Measured properties

Task: give the experimental result for Ga2S3 (α, monoclinic, ordered, cell with beta 121.22 deg).
Answer: unit cell b = 6.41 Å, c = 7.038 Å

Q: What unit cell has been measured for Sr10(PO4)6S (P-3, apatite)?
A: a = 9.808 Å.